The conduction band of ZnSe lies 2.7 eV above its valence band.

Ba4Ga4SnSe12's band gap is 2.16 eV.